Experimental results

By experiment, one obtains for Zn (polycrystal, cold-rolled) a linear thermal expansion coefficient of 26.5 10⁻⁶/K.